Values from experiment

As measured, Si (diamond) is found to have a static permittivity of 11.6.
As measured, NaCl (low-frequency limit) is found to have a static permittivity of 5.62.
As measured, S (sublimed sulfur, at 100 kHz, 298 K) is found to have a static permittivity of 3.69.
BaGa2Ge2O8 (P21/c, ceramic, P21/a, at ~13 GHz, 98% dense) was studied experimentally, and its static permittivity equals 7.
As measured, NH4H2PO4 (constant stress, along c) is found to have a static permittivity of 15.3.
As measured, BaMgF4 (at 100 MHz, along a, 298 K) is found to have a static permittivity of 8.
KCl (at about 100 MHz) was studied experimentally, and its static permittivity equals 4.75.
As measured, GaN (P63mc, wurtzite, along c) is found to have a static permittivity of 10.4.
As measured, LiIO3 (α, neither constant stress nor constant strain, in the basal plane, 273 K) is found to have a static permittivity of 8.25.
NH4H2PO4 (along a, 298 K) was studied experimentally, and its static permittivity equals 55.